Measured properties

formula & method & superconducting temperature [K] \\
\hline
LuBa2Cu3O7 (orthorhombic Y123 type, oxygen content 7-x) & experiment & 89.5 \\
Li2Pt3B (P4332, cubic) & experiment & 2.5 \\
Bi1.95Sr1.65La0.4CuO6 (approximate) & experiment & 14 \\
Ba2La0.5Y0.5Cu3O7 (orthorhombic 1-2-3 perovskite, transition midpoint; oxygen content printed as 6+x, O7 nominal) & experiment & 87 \\
Nb0.3SiV2.7 & experiment & 12.8 \\
Mo0.5Re0.5 (P42/mnm, D8b) & experiment & 6.4 \\
MoN (Fm-3m, film, B1 (NaCl type), reactive rf sputtered, approximate) & experiment & 3 \\
SN (polymeric (SN)x, approximate, depends strongly on chain perfection and disorder) & experiment & 0.26 \\
Mo6Se8 (Chevrel phase) & experiment & 6.3 \\
La1.85Sr0.15CuO4 (polycrystal, approximate, midpoint) & experiment & 32 \\
LaIrAs (I41md) & experiment & 3.1 \\
UCoGe (approximate) & experiment & 0.6 \\
CoSi2 (film, surface layer grown by MBE) & experiment & 1.25 \\
Sn & experiment & 3.74 \\
U0.98Th0.02Be13 (approximate; upper of two transitions) & experiment & 0.425 \\
MgB2 (P6/mmm, AlB2 type) & experiment & 38.6 \\